MnB (Pnma, orthorhombic, 298.15 K) by measurement -> formation enthalpy -75.3 kJ/mol
BiO (R3m, 298 K) by measurement -> formation enthalpy -209 kJ/mol
PbO (P4/nmm, litharge, tetragonal, B10 type, 298 K) by measurement -> formation enthalpy -219.2 kJ/mol
AgF by measurement -> formation enthalpy -204.7 kJ/mol
K2IrCl6 by measurement -> formation enthalpy -1196 kJ/mol
PbTe (Fm-3m, 298 K) by measurement -> formation enthalpy -69.45 kJ/mol
CsBr (298 K) by measurement -> formation enthalpy -395 kJ/mol
CsH by measurement -> formation enthalpy -49.91 kJ/mol
LaNi4Cu (298 K) by measurement -> formation enthalpy -143.1 kJ/mol
PuF6 (298 K) by measurement -> formation enthalpy -1862 kJ/mol
Cd3Hg by measurement -> formation enthalpy -6.52 kJ/mol
CaHPO4(H2O)2 (298 K) by measurement -> formation enthalpy -2403.6 kJ/mol
SnO (romarchite) by measurement -> formation enthalpy -280.71 kJ/mol
Al2Au (α) by measurement -> formation enthalpy -126.4 kJ/mol
MgS (298 K) by measurement -> formation enthalpy -345.7 kJ/mol
CaF2 (Fm-3m, fluorite, 298 K) by measurement -> formation enthalpy -1215 kJ/mol
ReO2 (orthorhombic, 298 K) by measurement -> formation enthalpy -449 kJ/mol
Dy2O3 (Ia-3, C-type cubic (bixbyite), 298 K) by measurement -> formation enthalpy -1860 kJ/mol
NbBr5 (monoclinic, 298 K) by measurement -> formation enthalpy -556 kJ/mol
CuSe2 (298 K) by measurement -> formation enthalpy -41.2 kJ/mol
PbTiO3 (298 K) by measurement -> formation enthalpy -1195 kJ/mol
As (γ, yellow, 298 K) by measurement -> formation enthalpy 15 kJ/mol
Mn2O3 (nonstoichiometric compound, 298 K) by measurement -> formation enthalpy -959.8 kJ/mol
CuTlTe2 (298 K) by measurement -> formation enthalpy -72.6 kJ/mol
TiC (cubic, 298 K) by measurement -> formation enthalpy -184.5 kJ/mol
SnO2 by measurement -> formation enthalpy -580.2 kJ/mol
Na3AlF6 by measurement -> formation enthalpy -3301.2 kJ/mol
Pb3O4 (298 K) by measurement -> formation enthalpy -734.3 kJ/mol
Al2O3 (298 K) by measurement -> formation enthalpy -1670 kJ/mol
Mg5(CO3)4(OH)2(H2O)4 (hydromagnesite, 298.15 K) by measurement -> formation enthalpy -6514.9 kJ/mol
Cr2O3 by measurement -> formation enthalpy -1140 kJ/mol
NaH2PO4 (298 K) by measurement -> formation enthalpy -1545 kJ/mol